Laboratory data

Experiments find that ZnSO4(H2O)7 (298 K) has a heat capacity of 93.7 cal/(mol K).

Experiment gives ZnCl2 a heat capacity of 18.6 cal/(mol K).

Experiments find that MgSiO3 (clinoenstatite, 298 K) has a heat capacity of 19.45 cal/(mol K).

Experiments find that Mg3Sb2 (α, 298 K) has a heat capacity of 29.862 cal/(mol K).

Experiments find that S (amorphous, insoluble form, 273 to 326 K) has a heat capacity of 6.1 cal/(mol K).

Experiment gives As (298 K) a heat capacity of 5.8 cal/(mol K).

Experiments find that In2S3 (SOL-A, 298 K) has a heat capacity of 28.195 cal/(mol K).

Experiments find that Na2O (298 K) has a heat capacity of 16.3 cal/(mol K).